Values from experiment

Experiments find that Zn0.97Cr0.01Co0.02O (P63mc, film, wurtzite, nominal dopant content) has a unit cell of c = 5.2 Å. Experiments find that KCa4Si8O20(OH)(H2O)8 (P4/mnc, hydroxyapophyllite) has a unit cell of a = 8.978 Å, c = 15.83 Å. Experiments find that Ca5(PO4)3(OH) (hydroxylapatite) has a unit cell of a = 9.422 Å, c = 6.88 Å. Experiment gives CuCoTiO4 (Fd-3m, spinel) a unit cell of a = 8.45 Å. Experiments find that Mo3B2 (tetragonal) has a unit cell of a = 6 Å, c = 3.15 Å. Experiments find that TaSi2 (P6222, hexagonal) has a unit cell of a = 4.784 Å, c = 6.57 Å. Experiment gives Nb5Se8Cl10 (monoclinic) a unit cell of a = 9.365 Å, b = 12.673 Å, c = 7.579 Å. Experiment gives U0.926Y0.074O2 (ceramic) a unit cell of a = 5.455 Å.